Laboratory data

According to lab measurements, Si (along [100], 293 K) has a transverse speed of sound of 5.85 km/s.